[lab-measured] Si (low dopant concentration, for B, 1273 to 1623 K): diffusion prefactor D0 = 25 cm²/s
[lab-measured] La (Im-3m, γ, bcc, for La): diffusion prefactor D0 = 0.013 cm²/s
[lab-measured] Fe (Fm-3m, γ, for Fe, 1183 to 1663 K): diffusion prefactor D0 = 0.62 cm²/s
[lab-measured] Na (polycrystal, for Rb, 273 to 358 K): diffusion prefactor D0 = 0.15 cm²/s
[lab-measured] Tl (for Tl, in the basal plane): diffusion prefactor D0 = 0.4 cm²/s
[lab-measured] Fe0.9938Mo0.0062 (polycrystal, paramagnetic range, for Fe, 953 to 1173 K): diffusion prefactor D0 = 24 cm²/s
[lab-measured] Cu0.533Zn0.467 (polycrystal, β, ordered, lower end of ordered range, curved Arrhenius plot, for Zn, 573 K): diffusion prefactor D0 = 1 cm²/s
[lab-measured] Fe (α and δ, 500-850 C and 1410-1470 C combined, for N, 773 to 1743 K): diffusion prefactor D0 = 0.0078 cm²/s
[lab-measured] CoO (Fm-3m, rock salt, cobalt-deficient, in 1 atm O2, for Co, 1073 to 1623 K): diffusion prefactor D0 = 0.0022 cm²/s
[lab-measured] InSb (for Te): diffusion prefactor D0 = 2e-07 cm²/s
[lab-measured] Al (polycrystal, for Tl, 733 to 863 K): diffusion prefactor D0 = 116 cm²/s
[lab-measured] Ge (for Ge): diffusion prefactor D0 = 25 cm²/s